As measured, Ca0.5La0.5Zn0.25Ti0.75O3 (ceramic, microwave frequency, sintered at 1550 C) is found to have a static permittivity of 50.
PbMg0.25Nb0.5Ti0.25O3 (constant stress, poled along [111], along [111]) was studied experimentally, and its static permittivity equals 961.
As measured, Al2O3 (ceramic, at 1 MHz, approximate, substrate ceramic, 293 K) is found to have a static permittivity of 9.
As measured, Ba2NaNb5O15 (clamped, along b) is found to have a static permittivity of 205.